Laboratory data

| formula | unit cell, experimental |
|---|---|
| Ni(UO2)2(AsO3)2(H2O)7 (dymkovite) | a = 17.99 Å, b = 7.03 Å, c = 6.63 Å |